Reported measurements

[measured] TmBa2Cu3O7 (polycrystal, orthorhombic Tm123, unsubstituted, hole concentration p/Cu = 0.340): superconducting temperature = 89 K
[measured] YBa2Cu3O6.5: superconducting temperature = 60 K
[measured] Nb3Ge (onset of broad transition, quenched from melt): superconducting temperature = 17 K
[measured] ZrV2 (Fd-3m, C15): superconducting temperature = 7.9 K
[measured] Mo3Al2C (β-Mn type, transition midpoint): superconducting temperature = 10 K
[measured] Pb90Cu10 (amorphous, approximate): superconducting temperature = 6 K
[measured] GaSr2Ca3Cu4O11 (Ga-1234): superconducting temperature = 107 K
[measured] Tl2Ba2CuO6 (optimally doped, unspecified excess oxygen): superconducting temperature = 90 K